In the laboratory, GaAs (film, n-type VPE, ND 4.33e14 cm-3, cyclotron mass at 337 um, about 21 kOe, 4.2 K) shows an electron mass of 0.06625 m_e.
In the laboratory, PbS (7.6e+19 carriers per cm³, density-of-states, n-type, 1% Sb-doped, 298 K) shows an electron mass of 0.57 m_e.
According to lab measurements, CdTe (cubic) has an electron mass of 0.096 m_e.
According to lab measurements, InSb (3.5e+17 carriers per cm³, n-type, optical mass at low carrier concentration, 298 K) has an electron mass of 0.023 m_e.